Experiments find that LiNbO3 (trigonal 3m, 298 K) has a piezoelectric coefficient d22 of 21 pC/N.